Values from experiment

Task: give the experimental result for HgS (red, trigonal, in the basal plane).
Answer: refractive index 2.854

Q: What refractive index has been measured for NH4MgPO4(H2O)6 (at 589 nm, greatest principal value)?
A: 1.504.

Task: give the experimental result for CdTe (at 5000 nm).
Answer: refractive index 2.67

Q: What refractive index has been measured for CaFeSi2O6 (C2/c, at 589 nm, hedenbergite, least principal value)?
A: 1.725.